Ge4Sb2Te7 (cubic) | lab-measured | unit cell a = 5.988 Å